[lab-measured] VO2 (threshold of d-d transitions, optical absorption): optical gap = 0.6 eV
[lab-measured] In2O3 (film, direct-transition extrapolation, thin film annealed at 150 C, optical absorption): optical gap = 3.52 eV